Reported measurements

Measurements on Ti2AlC (211 MAX phase) yield a Young's modulus of 277 GPa.

By experiment, one obtains for SiO2 (amorphous, film, thermal oxide, 298 K) a Young's modulus of 64 GPa.

By experiment, one obtains for SiO2 (amorphous, fused silica, fused silica sample II) a Young's modulus of 73.6 GPa.

Measurements on Cu (polycrystal, 298 K) yield a Young's modulus of 122.6 GPa.

By experiment, one obtains for Cr3C2 (297 K) a Young's modulus of 386 GPa.

By experiment, one obtains for Ta (bcc, commercial purity) a Young's modulus of 186 GPa.

Measurements on Cd (in the basal plane) yield a Young's modulus of 81.3 GPa.

By experiment, one obtains for CaF2 (polycrystal, Irtran 3) a Young's modulus of 99 GPa.

By experiment, one obtains for TiN (film, fcc) a Young's modulus of 330 GPa.

By experiment, one obtains for Al (along [100]) a Young's modulus of 62.763 GPa.

By experiment, one obtains for ZrBe13 (cubic, 1783 K) a Young's modulus of 68.9 GPa.

Measurements on Ta (Im-3m, body-centered cubic, 298 K) yield a Young's modulus of 186 GPa.

Measurements on Al2O3 (ceramic, 99.9% alumina, ivory grade) yield a Young's modulus of 386 GPa.

Measurements on Al (fcc, along [110]) yield a Young's modulus of 72.6 GPa.

Measurements on Yb0.13Ba0.10Co4Sb12 (polycrystal, spark plasma sintered) yield a Young's modulus of 139 GPa.

By experiment, one obtains for Ti (commercial purity, grade 1, 298 K) a Young's modulus of 103 GPa.

Measurements on Nb yield a Young's modulus of 104.44 GPa.

Measurements on Al (interconnect wire) yield a Young's modulus of 68 GPa.

Measurements on Mo (fiber) yield a Young's modulus of 359 GPa.

Measurements on Cr0.77Al0.23N (film, Poisson ratio taken as 0.25) yield a Young's modulus of 305 GPa.

By experiment, one obtains for ZnS (F-43m, zincblende, isotropic polycrystal average) a Young's modulus of 92.6 GPa.

Measurements on Cu (commercial purity, typical value) yield a Young's modulus of 117 GPa.

By experiment, one obtains for MgO (cubic) a Young's modulus of 251 GPa.

By experiment, one obtains for Al (commercial purity (1100)) a Young's modulus of 70 GPa.

Measurements on Mo (Im-3m, bcc, 298 K) yield a Young's modulus of 324.05 GPa.

By experiment, one obtains for ZrO2 (ceramic, tetragonal, Y2O3-stabilised (Y-TZP)) a Young's modulus of 210 GPa.

Measurements on Mg2Al4Si5O18 (ceramic, cordierite, bulk density 2.3 g/cm3, 0-1% water absorption) yield a Young's modulus of 117 GPa.

By experiment, one obtains for Al2O3 (whisker) a Young's modulus of 430 GPa.

Measurements on BeO (ceramic, 99.5% BeO substrate) yield a Young's modulus of 344 GPa.

By experiment, one obtains for Nb (298 K) a Young's modulus of 103.07 GPa.

By experiment, one obtains for Si3N4 (ceramic, sintered, 293 K) a Young's modulus of 296 GPa.

By experiment, one obtains for W (polycrystal, bcc) a Young's modulus of 409.6 GPa.